Reported measurements

LiNbO3 by measurement -> ferroelectric Curie temperature 1160 °C
BaTiO3 (approximate) by measurement -> ferroelectric Curie temperature 125 °C
BaCe0.10Ti0.90O3 (ceramic) by measurement -> ferroelectric Curie temperature 83 °C
Pb(Zr0.52Ti0.48)O3 (approximate, at morphotropic phase boundary) by measurement -> ferroelectric Curie temperature 370 °C
LiTaO3 (lithium niobate type) by measurement -> ferroelectric Curie temperature 620 °C
Na0.495K0.495Sr0.01Nb0.99Ti0.01O3 (ceramic) by measurement -> ferroelectric Curie temperature 344 °C
Ba0.85Ca0.15Ti0.9Hf0.1O3 (ceramic, approximate) by measurement -> ferroelectric Curie temperature 85 °C
BaTiO3 by measurement -> ferroelectric Curie temperature 126 °C
CaBi4Ti3.975W0.025O15 by measurement -> ferroelectric Curie temperature 789 °C
BaTiO3 (ceramic, 1.0 wt% Er additive) by measurement -> ferroelectric Curie temperature 128 °C
Bi0.5Pb0.5Sc0.5Ti0.5O3 (film, perovskite, epitaxial film, from permittivity maximum) by measurement -> ferroelectric Curie temperature 460 °C
Pb0.6Ba0.4Nb2O6 (ceramic) by measurement -> ferroelectric Curie temperature 280 °C
Li0.325Ba0.675Nb1.675O5.025 (tetragonal tungsten bronze) by measurement -> ferroelectric Curie temperature 630 °C
K2Sr9Nb20O60 (tetragonal tungsten bronze) by measurement -> ferroelectric Curie temperature 120 °C
PbTiO3 (tetragonal, cubic to tetragonal) by measurement -> ferroelectric Curie temperature 490 °C
(Bi0.5Na0.5TiO3)0.77(Bi0.5K0.5TiO3)0.23 (1 mol% Bi2O3 added) by measurement -> ferroelectric Curie temperature 330 °C
K0.47Na0.53NbO3 ([001]C-poled) by measurement -> ferroelectric Curie temperature 428 °C
Na0.475K0.475Ca0.05Nb0.95Ti0.05O3 (ceramic, perovskite) by measurement -> ferroelectric Curie temperature 306 °C
BaBi8Ti7O27 (ceramic, stoichiometric) by measurement -> ferroelectric Curie temperature 490 °C
K0.44Na0.52Li0.04Nb0.84Ta0.1Sb0.06O3 by measurement -> ferroelectric Curie temperature 262 °C
LiTaO3 (R3c, approximate value) by measurement -> ferroelectric Curie temperature 630 °C
K0.458325Na0.458325Li0.05335Ag0.03Nb0.97Sb0.03O3 (ceramic, perovskite) by measurement -> ferroelectric Curie temperature 395 °C
BiFeO3 (α, rhombohedral, alpha-beta transition, from phase diagram) by measurement -> ferroelectric Curie temperature 825 °C
Ba0.14K0.4Bi0.44TiO3 (ceramic) by measurement -> ferroelectric Curie temperature 290 °C
BaTiO3 (ceramic, cubic to tetragonal, at 100 kHz) by measurement -> ferroelectric Curie temperature 120 °C
NaNO2 (transition to Im2m phase) by measurement -> ferroelectric Curie temperature 163.8 °C
(Na2O)7.8(BaO)40.5(Nb2O5)51.7 (peak temperature on heating) by measurement -> ferroelectric Curie temperature 560 °C
K0.474Na0.455Li0.052Nb0.948Sb0.052O3 (ceramic) by measurement -> ferroelectric Curie temperature 368 °C
Ba0.85Ca0.15Ti0.9Zr0.1O3 (rhombohedral-tetragonal coexistence, with 0.04 wt% CeO2 added) by measurement -> ferroelectric Curie temperature 90 °C
Pb(Zn0.1667Nb0.3333Zr0.235Ti0.265)O3 (ceramic, perovskite, permittivity maximum at 1 kHz, diffuse transition, sintered at 1050 C) by measurement -> ferroelectric Curie temperature 251 °C
(KNbO3)0.313(LiNbO3)0.093(BaNb2O6)0.594 (TPTB (tungsten bronze type)) by measurement -> ferroelectric Curie temperature 457 °C
K0.45Sr0.55La0.06Nb1.73O5.19 (composition is that of the melt) by measurement -> ferroelectric Curie temperature 59 °C